Reported measurements

- Zr2PdH1.68 (I4/mmm, MoSi2 type): unit cell (measured) a = 3.317 Å, c = 11.642 Å
- Nd0.333(UO2)(SiO3OH)(H2O)2.5 (swamboite-(Nd)): unit cell (measured) a = 6.7 Å, b = 7.01 Å, c = 8.86 Å
- CoGe1.5S1.5 (polycrystal, rhombohedral, 298 K): unit cell (measured) a = 11.339 Å, c = 13.907 Å
- Mn44Zn6Mg4Fe2(AsO3)4(AsO4)6(SiO4)12(OH)36 (P6322, kraisslite): unit cell (measured) a = 8.22 Å, c = 43.88 Å
- CsPaF6: unit cell (measured) a = 8.06 Å, b = 12.56 Å, c = 6.14 Å
- Al3Zr (Pm-3m, L12 (α′, metastable)): unit cell (measured) a = 4.05 Å
- PrSi: unit cell (measured) a = 8.29 Å, b = 3.94 Å, c = 5.94 Å
- Mn0.95CoGe (P63/mmc, hexagonal Ni2In type, 298 K): unit cell (measured) a = 4.067 Å, c = 5.3 Å
- Ba2BiIrO6 (R-3c, rhombohedral double perovskite, hexagonal axes, 300 K): unit cell (measured) a = 6.001 Å, c = 14.75 Å
- BaSO4 (barite): unit cell (measured) a = 8.89 Å, b = 5.46 Å, c = 7.16 Å
- Zr5Sb3Zn (P63/mcm, Hf5Sn3Cu type): unit cell (measured) a = 8.555 Å, c = 5.82 Å
- Zn0.6Cu0.4Cr0.5Gd0.08Fe1.42O4 (Fd-3m, powder, cubic spinel): unit cell (measured) a = 8.409 Å